Reported measurements

| composition | piezoelectric coefficient d11 [pC/N], measured |
|---|---|
| Se (trigonal) | 41 |
| SiO2 (α-quartz, left-handed; sign reversed for right-handed) | 2.3 |